Laboratory data

compound & method & work function [eV] \\
\hline
Ga (orthorhombic) & experiment & 4.2 \\
SnO2 (film, spin-coated film annealed at 200 C, as prepared) & experiment & 4.2 \\
La0.2Y0.8B6 (polycrystal, effective, extrapolated to 0 K from 1480-1775 K) & experiment & 3.3 \\
LaB6 ((110) face, clean, bulk B/La = 5.74, 298 K) & experiment & 2.8 \\
Ti & experiment & 4.1 \\
CeB6 (extrapolated to 0 K; increases linearly with temperature) & experiment & 2.6 \\
Cs (film, thick Cs layer on refractory metal) & experiment & 2.1 \\
Ga (polycrystal) & experiment & 4.4 \\
W (approximate value) & experiment & 4.5 \\
Zn & experiment & 4.3 \\
In (approximate) & experiment & 4.1 \\
W ((110) face) & experiment & 5.2 \\
TiO2 ((110) face) & experiment & 5.3 \\
W ((332) face, 298 K) & experiment & 4.5 \\
ThC2 (Richardson work function) & experiment & 3.5 \\
Al0.25Ga0.75N (film, (0001) face, Si-doped n-type, Al/Ga-polarity, 20 nm strained on GaN, cleaned surface) & experiment & 3.2 \\